formula & method & unit cell \\
\hline
Ca(OH)2 (portlandite, cadmium iodide type) & experiment & a = 3.593 Å \\
Cd5(AsO4)3Br (P63/m, apatite) & experiment & a = 10.1 Å, c = 6.519 Å \\
LaS & experiment & a = 5.855 Å \\
WC0.85 (Fm-3m, γ, cubic B1) & experiment & a = 4.252 Å \\
Lu2V2O7 (Fd-3m, cubic) & experiment & a = 9.923 Å \\
KMg3(AlSi3O10)F2 (fluorophlogopite 3T, synthetic) & experiment & a = 5.31 Å, c = 29.943 Å \\
MgAl2O4 (Fd-3m, spinel, synthetic) & experiment & a = 8.103 Å \\
PbTe (Fm-3m, NaCl type, 298 K) & experiment & a = 6.459 Å \\